The forbidden gap of LBO is around 7.78 eV.

For BC2N, the forbidden gap is approximately 2.0 eV.

YRuB2 is a metal, with no forbidden gap.

B4LuRu4 has no forbidden gap: it is a metal.

For MgAlB4, the forbidden gap is zero.

Uranium diboride (UB2) is a metal, with no forbidden gap.